Experimental results

Ca5CO3(SiO4)2 (at 589 nm, α, orthorhombic, least principal value) was studied experimentally, and its refractive index equals 1.7.

Nd0.05Y0.95Al3(BO3)4 (at 1318 nm, along c) was studied experimentally, and its refractive index equals 1.7.